Si (for Si) by measurement -> activation energy of diffusion 477 kJ/mol
NaBr (for Na, 744 to 1003 K) by measurement -> activation energy of diffusion 124.3 kJ/mol
MgFe2O4 (for O, 1408 to 1688 K) by measurement -> activation energy of diffusion 328 kJ/mol
Cu2O (for Ag, 973 to 1073 K) by measurement -> activation energy of diffusion 58.6 kJ/mol
Nb (polycrystal, for U, 1773 to 2273 K) by measurement -> activation energy of diffusion 321.5 kJ/mol
Fe (fcc, self-diffusion, for Fe) by measurement -> activation energy of diffusion 279 kJ/mol
Au (for Hg, 500 to 1030 K) by measurement -> activation energy of diffusion 157 kJ/mol
Si (dilute, below 1700 K, for Li) by measurement -> activation energy of diffusion 63.6 kJ/mol
Fe (polycrystal, for Fe, 1073 to 1373 K) by measurement -> activation energy of diffusion 242 kJ/mol
GaAs (for Te, 1270 to 1370 K) by measurement -> activation energy of diffusion 193 kJ/mol
V0.99Zr0.01 (polycrystal, for V, 1578 to 1888 K) by measurement -> activation energy of diffusion 379.4 kJ/mol
Fe (α, for Fe) by measurement -> activation energy of diffusion 249 kJ/mol
Al0.9673Cu0.0123Zn0.0204 (polycrystal, for Zn, 714 to 872 K) by measurement -> activation energy of diffusion 115.5 kJ/mol
CsCl (for Cs, 760 to 880 K) by measurement -> activation energy of diffusion 134 kJ/mol
Fe (Im-3m, ferrite (bcc), from data below 75 C only, for N) by measurement -> activation energy of diffusion 73.4 kJ/mol
Ni3Al (Pm-3m, L1_2, for Ge) by measurement -> activation energy of diffusion 379 kJ/mol
W (for Y, 1473 to 1873 K) by measurement -> activation energy of diffusion 285 kJ/mol
Ge (Fd-3m, diamond, for Ge) by measurement -> activation energy of diffusion 303 kJ/mol
Fe2O3 (for Fe) by measurement -> activation energy of diffusion 419 kJ/mol
Ag0.7Zn0.3 (polycrystal, for Ag, 773 to 973 K) by measurement -> activation energy of diffusion 150.7 kJ/mol
NaAlSi3O8 (albite, for O) by measurement -> activation energy of diffusion 140 kJ/mol
Ni (chemical diffusion, 0-0.93 at% Mo, for Mo, 1423 to 1673 K) by measurement -> activation energy of diffusion 288.5 kJ/mol
MgO (for Ba, 1273 to 1998 K) by measurement -> activation energy of diffusion 325.52 kJ/mol
Ti (β, high-temperature term of two-exponential fit, for Nb, 1270 to 1900 K) by measurement -> activation energy of diffusion 291 kJ/mol